Measured properties

Ge (for Sb, 963 K) | experimental | diffusion coefficient 1e-12 cm²/s
Ge (for Au, 1123 K) | experimental | diffusion coefficient 1.5e-09 cm²/s
Ge (control sample without ultrasound, for Sb, 873 K) | experimental | diffusion coefficient 3.9e-14 cm²/s
Zr (polycrystal, α, for Co, 1034 K) | experimental | diffusion coefficient 2.1e-06 cm²/s
Fe0.62Mn0.38 (γ, intrinsic diffusion coefficient in alloy, for Fe, 1363 K) | experimental | diffusion coefficient 5.29e-12 cm²/s
SiO2 (amorphous, Ilmenau fused quartz, volume diffusion, for Na, 1073 K) | experimental | diffusion coefficient 1.5e-06 cm²/s
Ti (α, chemical diffusion, solid solution range, for V, 973 K) | experimental | diffusion coefficient 4.7e-15 cm²/s
Au (chemical diffusion, initial 18.3 at% Fe, for Fe, 1026 K) | experimental | diffusion coefficient 5.4e-10 cm²/s